composition	reflectance (experimental) [%]
Pd6.5Ag0.5Pb4 (P3121, at 546 nm, norilskite, Ro, natural mineral, in the basal plane)	56.8
Bi7Te3 (R-3m, at 400 nm, hedleyite, R1 of anisotropic polished section, natural mineral)	68.5
Ni11As8 (P41212, at 589 nm, maucherite, in air, polished section)	50.6
CuS (P63/mmc, at 370 nm, covellite, unpolarised, mean over many grain orientations, natural mineral)	19.8